In by measurement -> Seebeck coefficient 2.4 μV/K
Ag (500 K) by measurement -> Seebeck coefficient 2.82 μV/K
Ti (300 K) by measurement -> Seebeck coefficient 9.1 μV/K
K7Si46 (clathrate, 600 K) by measurement -> Seebeck coefficient -25 μV/K
TiN by measurement -> Seebeck coefficient -7.78 μV/K
Cu2S (film, 2.6e+19 carriers per cm³, p-type, evaporated, 300 K) by measurement -> Seebeck coefficient 60 μV/K